SiO2 (cristobalite, 298.15 K) by measurement -> standard entropy 10.38 cal/(mol K)
Ca(ClO4)2(H2O)4 (298 K) by measurement -> standard entropy 103.6 cal/(mol K)
(H3PO4)2(H2O) (298.16 K) by measurement -> standard entropy 61.73 cal/(mol K)
MnO (Fm-3m, manganosite, 298.15 K) by measurement -> standard entropy 14.27 cal/(mol K)